YCr3S6 (orthorhombic) by measurement -> unit cell a = 12.8 Å
Na3Al2Li3F12 (Ia-3d, garnet) by measurement -> unit cell a = 12.16 Å
BaCoO3 (hexagonal) by measurement -> unit cell a = 5.65 Å, c = 4.76 Å
Fe2O3 (R-3c, powder, hematite, natural soil magnetic extract, contains Al impurity) by measurement -> unit cell a = 4.99 Å, c = 13.66 Å
GdBa2Cu3O7.08 (orthorhombic 123) by measurement -> unit cell a = 3.84 Å, b = 3.9 Å, c = 11.7 Å
WN (simple hexagonal, 298 K) by measurement -> unit cell a = 2.89 Å, c = 2.83 Å
CuSbSe2 (orthorhombic, 298 K) by measurement -> unit cell b = 3.95 Å
NbN (P63/mmc, B8_1) by measurement -> unit cell a = 2.97 Å, c = 5.54 Å
CuGaO2 (R-3m, delafossite) by measurement -> unit cell a = 2.98 Å, c = 17.1 Å
TaN (P6/mmm, hexagonal, CoSn type) by measurement -> unit cell a = 5.19 Å, c = 2.91 Å
OsP2 (loellingite, 298 K) by measurement -> unit cell a = 5.1 Å
Li2ZrF6 by measurement -> unit cell a = 4.98 Å, c = 4.66 Å
MgSO4(H2O)4 (leonhardite, monoclinic) by measurement -> unit cell a = 5.92 Å, b = 13.6 Å, c = 7.91 Å
HfC0.99 (prepared from oxide, possibly impure) by measurement -> unit cell a = 4.63 Å
RuPS (arsenopyrite type, 298 K) by measurement -> unit cell c = 5.81 Å
Tb (P63/mmc, hcp) by measurement -> unit cell a = 3.59 Å, c = 5.66 Å
CdBr2 (CdCl2 type) by measurement -> unit cell a = 3.95 Å
MnAu (tetragonally distorted CsCl type) by measurement -> unit cell a = 3.27 Å
BeThN2 (hexagonal) by measurement -> unit cell a = 10.5 Å, c = 3.96 Å
Ti1.43S2 (4-layer hexagonal) by measurement -> unit cell a = 3.42 Å, c = 11.44 Å
Zr0.7Mn2.3 (P63/mmc, C14) by measurement -> unit cell a = 4.95 Å, c = 8.12 Å
WO3 (triclinic) by measurement -> unit cell a = 7.3 Å, c = 3.84 Å
Nb3Ge (Pm-3n, A15, neutron irradiated to 6.5e19 n/cm2, mostly amorphized) by measurement -> unit cell a = 5.2 Å
Gd3GeO5(OH)3 (monoclinic, unique axis c) by measurement -> unit cell a = 5.51 Å, b = 6.01 Å, c = 10.28 Å
CrTaO4 (rutile) by measurement -> unit cell a = 4.63 Å, c = 3.02 Å
LaSi2 (I41/amd, α-ThSi2 type) by measurement -> unit cell a = 4.32 Å, c = 13.86 Å
TlSmS2 (monoclinic, unique axis c) by measurement -> unit cell a = 7.19 Å, b = 15.83 Å, c = 4.13 Å
Na3Li2AlSi2O8 (powder, orthorhombic) by measurement -> unit cell a = 14.1 Å, b = 14.71 Å, c = 7.06 Å
Ca2Mg0.6Al0.8Si1.6O7 (P-421m, powder, melilite) by measurement -> unit cell a = 7.76 Å, c = 5.04 Å
NH3B3H7 (low-temperature form, 193 K) by measurement -> unit cell a = 10.4 Å, b = 4.82 Å, c = 10 Å
CoTe (NiAs type) by measurement -> unit cell a = 3.89 Å
NH4H2PO4 (tetragonal, paraelectric, 293 K) by measurement -> unit cell a = 7.5 Å, c = 7.55 Å